Reported measurements

According to lab measurements, CaF2 (polycrystal) has a Young's modulus of 99 GPa. In the laboratory, Pt (99.9% Pt, 1173 K) shows a Young's modulus of 126 GPa.